In the laboratory, Ni50.3Mn26.9Ga22.8 (Fm-3m, polycrystal, L21 austenite, as-spun fibre, low temperature) shows a unit cell of a = 5.83 Å.
According to lab measurements, Nb6Co16Si7 (Fm-3m, Mg6Cu16Si7 type) has a unit cell of a = 11.235 Å.
In the laboratory, CuTlSe2 (I-42d, chalcopyrite) shows a unit cell of a = 5.832 Å, c = 11.63 Å.
According to lab measurements, KFe(SO4)2(H2O)4 (goldichite) has a unit cell of a = 10.387 Å, b = 10.486 Å, c = 9.086 Å.
In the laboratory, CaSiO3 (wollastonite (triclinic)) shows a unit cell of a = 7.94 Å, b = 7.32 Å, c = 7.07 Å.
In the laboratory, Sn17Zn7P22I8 (Pm-3n, type I clathrate) shows a unit cell of a = 10.842 Å.
According to lab measurements, K3Bi (P63/mmc, DO18) has a unit cell of a = 6.19 Å, c = 10.95 Å.
According to lab measurements, NaTaO3 (E2_1 (perovskite type), listed as cubic) has a unit cell of a = 3.89 Å.
In the laboratory, NiSi2 (cubic) shows a unit cell of a = 5.406 Å.
According to lab measurements, Au0.2Cu0.665Ge0.135 (P63/mmc, powder, hcp ζ, quenched from 400 °C, 303 K) has a unit cell of a = 2.668 Å, c = 4.354 Å.
According to lab measurements, Li3Ti2(PO4)3 (R-3, powder, Nasicon type, 298 K) has a unit cell of a = 8.383 Å, c = 22.873 Å.
In the laboratory, MnSn(BO3)2 (R-3, tusionite, dolomite type) shows a unit cell of a = 4.787 Å, c = 15.3 Å.
According to lab measurements, Cr1.91Fe0.09Al (298 K) has a unit cell of a = 2.988 Å, c = 8.671 Å.
In the laboratory, Sn (alpha) shows a unit cell of a = 6.489 Å.
In the laboratory, Mn3GaN (Pm-3m, powder, perovskite type, 293 K) shows a unit cell of a = 3.903 Å.
In the laboratory, KCl (cubic) shows a unit cell of a = 6.283 Å.
In the laboratory, FeO(OH) (lepidocrocite, orthorhombic) shows a unit cell of a = 3.868 Å, b = 12.525 Å, c = 3.066 Å.
According to lab measurements, Fe3O4 (Fd-3m, magnetite, spinel, 299 K) has a unit cell of a = 8.38 Å.
In the laboratory, (S8)3S4(NH)4 shows a unit cell of a = 8.44 Å, b = 13.034 Å, c = 8.203 Å.
According to lab measurements, Ca2MnGaO5.045 (brownmillerite) has a unit cell of a = 5.269 Å, b = 15.301 Å, c = 5.469 Å.
According to lab measurements, Nb3Ge (Pm-3n, A15, neutron irradiated to 3.4e19 n/cm2, disordered) has a unit cell of a = 5.174 Å.
In the laboratory, CaGa2 shows a unit cell of a = 4.461 Å, c = 7.359 Å.
In the laboratory, Ag0.934Sn0.066 (291 K) shows a unit cell of a = 4.104 Å.
According to lab measurements, (La0.20Sm0.20Dy0.21Er0.20Nd0.19)2O3 (powder, B-type (monoclinic, Sm2O3 type), splat quenched from melt, 298 K) has a unit cell of a = 14.245 Å, b = 3.615 Å, c = 8.857 Å.